| formula | shear modulus [GPa], measured |
|---|---|
| Ta | 69 |
| CaMg(CO3)2 (R-3, dolomite) | 52 |